KNO3 (orthorhombic) by measurement -> standard entropy 133 J/(mol K)